ThB12 (cubic) by measurement -> unit cell a = 7.612 Å